Experimental results

Measurements on PuCoGa5 yield a superconducting temperature of 18.6 K.